Measured properties

In the laboratory, Al (Fm-3m, 200 K) shows a thermal conductivity of 237 W/(m K).